Reported measurements

| formula | saturation magnetisation [T], lab-measured |
|---|---|
| Fe (soft iron, commercial purity) | 2.15 |
| Mg0.5Cu0.5Fe2O4 | 0.166 |
| Co (bulk) | 1.81 |
| CuFe2O4 (bulk sample, approximate) | 0.17 |